Measured properties

composition & method & static permittivity \\
\hline
ZnS (F-43m, zincblende, 300 K) & experiment & 8.6 \\
Ag3AsS3 (proustite, constant stress (unclamped), in the basal plane) & experiment & 16.5 \\
Li2TiO3 (ceramic, at microwave frequency) & experiment & 22 \\
CoO (425 K) & experiment & 10.7 \\
BaTi4O9 (ceramic, at microwave frequency, citrate sol-gel powder) & experiment & 36 \\
TiO2 (at 6 GHz, commercial grade D-100, ±5%, 298 K) & experiment & 96 \\
Sm2BaCu0.5Zn0.5O5 (Pnma, ceramic, microwave frequency) & experiment & 18 \\
KNbO3 (component relevant to r42) & experiment & 1000 \\